According to lab measurements, Ca4Al8Si16O48(H2O)14 (at 589 nm, leonhardite, natural mineral, minor Na and K, greatest principal value) has a refractive index of 1.5.
In the laboratory, KB5O8(H2O)4 (Aea2, at 589 nm, middle principal value) shows a refractive index of 1.4.
In the laboratory, Mg6Al2(OH)18(H2O)4 (R-3m, at 589 nm, meixnerite, uniaxial) shows a refractive index of 1.5.
In the laboratory, KAlSiO4 (at 589 nm, synthetic, orthorhombic, greatest principal value) shows a refractive index of 1.5.
According to lab measurements, Mg3Ce2(NO3)12(H2O)24 (at 589 nm, hexagonal, in the basal plane) has a refractive index of 1.5.
According to lab measurements, Fe3AlC0.8 (at 545 nm) has a refractive index of 1.8.
According to lab measurements, PbF2 (film, at 350 nm) has a refractive index of 1.8.
According to lab measurements, AlAs (at 900 nm) has a refractive index of 3.
In the laboratory, TiO2 (Pbca, at 671 nm, brookite, middle principal value) shows a refractive index of 2.5.
In the laboratory, Al6Si2O13 (at 589 nm, mullite, average over directions) shows a refractive index of 1.6.
In the laboratory, (NH4)4P2O7(H2O)1 (at 589 nm, monoclinic, least principal value) shows a refractive index of 1.5.
According to lab measurements, Si (at 600 nm, 298 K) has a refractive index of 4.
In the laboratory, Na2SiO3 (solid, 298 K) shows a refractive index of 1.5.
According to lab measurements, KNbO3 (at 1064.2 nm, middle principal value) has a refractive index of 2.2.
According to lab measurements, ZnF2 (at 589 nm, along c) has a refractive index of 1.5.
In the laboratory, PbMoO4 (at 546.07 nm, along c, 292.65 K) shows a refractive index of 2.3.